Laboratory data

## CrB2 (hexagonal)
Measured results
microindentation hardness: 2250 kgf/mm²

## GdB6 (load 100 g)
Measured results
microindentation hardness: 2300 kgf/mm²

## MoB (β, rhombic)
Measured results
microindentation hardness: 2500 kgf/mm²

## Ge0.903Si0.097 (polycrystal, as-crystallized at 3600-10000 deg/min, homogeneous grains)
Measured results
microindentation hardness: 790 kgf/mm²